In the laboratory, Li2Si2O5 (room-temperature form, monoclinic) shows a monoclinic angle β of 90 °.